In the laboratory, LiAlSi2O6 (spodumene) shows a density of 3.2 g/cm³.

According to lab measurements, Cs (Im-3m, bcc) has a density of 2 g/cm³.

According to lab measurements, FeIn2S4 (indite) has a density of 4.6 g/cm³.

According to lab measurements, SrCrO4 (288 to 298 K) has a density of 3.9 g/cm³.

According to lab measurements, FeS2 (Pa-3, pyrite, specific gravity of mineral) has a density of 5.1 g/cm³.

According to lab measurements, AmBr3 (orthorhombic, 298 K) has a density of 6.8 g/cm³.

In the laboratory, Mo (wrought, 298 K) shows a density of 10 g/cm³.

In the laboratory, Bi (R-3m, A7, 298 K) shows a density of 9.8 g/cm³.

According to lab measurements, ZnB22 (powder, 298 K) has a density of 2.9 g/cm³.

In the laboratory, Pd0.6Ag0.4 shows a density of 11 g/cm³.

According to lab measurements, La2S3 (I-43d, γ, Th3P4-defect structure) has a density of 4.9 g/cm³.

According to lab measurements, CoSe2 (hastite (marcasite type)) has a density of 7.2 g/cm³.